[measured] C (Fd-3m, (100) face, diamond, amorphous fullerite tip): scanning force microscopy hardness = 137 GPa